According to lab measurements, NaCa2Mg4AlSi6Al2O22(OH)2 (pargasite) has a bulk modulus of 97 GPa.

According to lab measurements, BaTiO3 has a bulk modulus of 161.92 GPa.

In the laboratory, Pu (α, 407 K) shows a bulk modulus of 48.2 GPa.

According to lab measurements, Mg2SiO4 (orthorhombic, adiabatic) has a bulk modulus of 128 GPa.

According to lab measurements, Al2O3 (polycrystal average from single-crystal values, 298 K) has a bulk modulus of 251 GPa.

According to lab measurements, ZrC (298 K) has a bulk modulus of 220 GPa.

In the laboratory, Mn2SiO4 (olivine, adiabatic, Hill average of single-crystal constants, 298 K) shows a bulk modulus of 128.8 GPa.

According to lab measurements, Ce3Bi4Pt3 (approximate, T to 0 K limit, from 0 and 17.7 kbar data) has a bulk modulus of 95 GPa.

According to lab measurements, Al2O3 (isothermal, 1800 K) has a bulk modulus of 204.7 GPa.

In the laboratory, AgI (F-43m, cubic ZnS type, mean cation polyhedral modulus, equals crystal's by symmetry) shows a bulk modulus of 24.3 GPa.

According to lab measurements, BaS (8-coordinate, high-pressure phase) has a bulk modulus of 21.4 GPa.

According to lab measurements, SrSO4 has a bulk modulus of 82 GPa.